Measured properties

According to lab measurements, SiO2 (at 589 nm, hydrothermal quartz (keatite), mean index) has a refractive index of 1.519.
According to lab measurements, As2S3 (amorphous, at 589 nm) has a refractive index of 2.59.